- Zn0.88Mn0.12Te (photomodulated reflectance): band gap (experimental) 2.3 eV
- EuTe: band gap (experimental) 2.0 eV